composition	activation energy of diffusion (lab-measured) [kJ/mol]
Ag (fcc, monovacancy term of two-exponential fit, for Ag)	170
Ag (volume (lattice) self-diffusion, for Ag)	190
Co0.798Ni0.202 (for Co, 1363 to 1519 K)	297
Fe0.985Mo0.015 (for Fe, 973 to 1163 K)	312